## BaTiO3 (ceramic, along polar axis, constant stress (free))
Experimental results
static permittivity: 1700